Experimental results

Er (hcp, for Er-Er, 293 K) | lab-measured | bond length 3.466 Å